| Material | E_g (eV) |
|---|---|
| NaLa(WO4)2 | 4.07 |
| W3Si | 0 |